Measured properties

Ta2O5 (film, orthorhombic, 4f5/2, annealed at 450 C in O2, C 1s at 285.0 eV, for Ta) by measurement -> core-level binding energy 28.4 eV
Ni81Fe19 (film, Ni 2p1/2, at interface with AlN, for Ni) by measurement -> core-level binding energy 870 eV
Co (2p3/2, for Co) by measurement -> core-level binding energy 778.5 eV
Cr2O3 (2p3/2, for Cr) by measurement -> core-level binding energy 576.2 eV
CsCl (4p1/2, for Cs) by measurement -> core-level binding energy 169.4 eV
MoSe2 (Mo 3d5/2, for Mo) by measurement -> core-level binding energy 228.3 eV
BiOBr0.8I0.2 (powder, tetragonal, 1s, lattice oxygen, nanosheets, for O) by measurement -> core-level binding energy 529.1 eV
Pd0.246Ag0.754 (3d5/2, for Pd) by measurement -> core-level binding energy 334.8 eV
Ca (M1, for Ca) by measurement -> core-level binding energy 44 eV
K (3s, relative to vacuum level, for K) by measurement -> core-level binding energy 36 eV
MgO (1s, approximate, C 1s = 284.6 eV reference, for O) by measurement -> core-level binding energy 530.9 eV
FeOOH (film, γ, line not stated; fitted component of passive film on Cr-Mo steel, for Fe) by measurement -> core-level binding energy 711.3 eV